GeSeTe (α) was studied experimentally, and its density equals 5.6 g/cm³.
Th2Al (tetragonal, theoretical density) was studied experimentally, and its density equals 9.67 g/cm³.
As measured, AlAsO4 is found to have a density of 3.25 g/cm³.
NH4HS (293 K) was studied experimentally, and its density equals 1.17 g/cm³.
(Y2O3)0.948(ZrO2)0.052 was studied experimentally, and its density equals 5.057 g/cm³.
As measured, K2SO4 (arcanite) is found to have a density of 2.661 g/cm³.
Cu2S (rhombic, 288 to 298 K) was studied experimentally, and its density equals 5.6 g/cm³.
As measured, HgTe (F-43m, zincblende, 300 K) is found to have a density of 8.076 g/cm³.
As measured, CsBr (cubic) is found to have a density of 4.43 g/cm³.
Fe3Al (Fm-3m, DO3) was studied experimentally, and its density equals 6.7 g/cm³.
As measured, HAl(UO2)4(AsO4)4(H2O)40 (arsenuranospathite, pseudotetragonal, calculated from X-ray cell) is found to have a density of 2.54 g/cm³.
Co (polycrystal, annealed, 99.7% Co) was studied experimentally, and its density equals 8.9 g/cm³.